Experimental results

SiO2 (amorphous, at 410 nm, fused silica) by measurement -> refractive index 1.5
Ti (at 632.8 nm, measured in electrolyte) by measurement -> refractive index 3.3
K2S2O6 (at 313 nm, in the basal plane, 298 K) by measurement -> refractive index 1.5
PbCrO4 (at 589 nm, crocoite, monoclinic, middle principal value) by measurement -> refractive index 2.4
Ba0.7Sr0.3TiO3 (film, at 410 nm, sputtered at 650 C on Corning glass) by measurement -> refractive index 2.6
KNbO3 (at 1064 nm, orthorhombic (mm2), along b) by measurement -> refractive index 2.3
MgSb2O6 (at 589 nm, bystromite) by measurement -> refractive index 1.9
Rb2GeF6 (at 589 nm, middle principal value) by measurement -> refractive index 1.4
LiGaO2 (at 620 nm, orthorhombic, along a) by measurement -> refractive index 1.8
Al2SiO5 (andalusite, mean of principal indices) by measurement -> refractive index 1.6
KAlSi3O8 (at 589 nm, low microcline, fully Al/Si ordered, middle principal value) by measurement -> refractive index 1.5
Si (at 999308 nm, at 300 GHz, resistivity 11000 ohm cm, 298 K) by measurement -> refractive index 3.4
Ge (film, at 10000 nm) by measurement -> refractive index 4.2
Rb4Pu(SO4)4(H2O)2 (at 589 nm, greatest principal value) by measurement -> refractive index 1.6
ZnSe (polycrystal, pressed infrared optical material) by measurement -> refractive index 2.4
CaSO4 (at 589 nm, anhydrite, least principal value) by measurement -> refractive index 1.6